Sr₃Ti₂O₇ is a wide-gap material whose forbidden gap is approximately 3.2 eV.

Lu₂O₂Bi has no forbidden gap: it is a metal.